Reported measurements

Measurements on Pu (ε, bcc, 763 K) yield a density of 16.48 g/cm³. By experiment, one obtains for Ca(NO3)2(H2O)4 (monoclinic) a density of 1.89 g/cm³.